| Crystal | Bandgap (eV) |
|---|---|
| K2Cd3Te4 | 2.26 |
| BiPdTe | 0 |